By experiment, one obtains for Lu2O3 an optical gap of 5.8 eV. By experiment, one obtains for InSb (absorption edge, direct, 298 K) an optical gap of 0.18 eV. Measurements on TiO2 (I41/amd, anatase, bulk) yield an optical gap of 3.2 eV. By experiment, one obtains for CdTe (F-43m, film, zincblende, Te/Cd/Te trilayer annealed at 723 K, slightly Te-rich, optical absorption) an optical gap of 1.45 eV. Measurements on ZnO (P63mc, film, wurtzite, direct, doped 0.4 at.% Er, sputtered at 150 C, optical absorption) yield an optical gap of 3.34 eV. Measurements on SnO2 (film, 4e+20 carriers per cm³, oxygen-deficient SnOx doped with 1.4 mol% Sb, spray-deposited) yield an optical gap of 4.3 eV. Measurements on WSe2 (P63/mmc, film, 2H, nanocrystalline film on sapphire, optical absorption) yield an optical gap of 1.4 eV. Measurements on ZnS (cubic, Tauc plot) yield an optical gap of 3.34 eV. Measurements on Si (amorphous, film, unhydrogenated) yield an optical gap of 1.26 eV. By experiment, one obtains for SnS (film, direct, SILAR film 0.20 um thick) an optical gap of 1.43 eV. Measurements on IrS3 (298 K) yield an optical gap of 2.0 eV. Measurements on In2S3 (film, undoped, direct, 300 nm thick, Tauc plot) yield an optical gap of 2.68 eV.